[lab-measured] Li2S (Fm-3m, antifluorite): cohesive energy = 250.8 kcal/mol
[lab-measured] Ti (heat of atomization at 25 C, 298 K): cohesive energy = 112.6 kcal/mol